Some typical values of the bandgap are 0 eV for V3Ni and 0 eV for U6Ni.